The band gap is 0 eV for CePtSi₃ and 3.94 eV for Li₂SrSiS₄.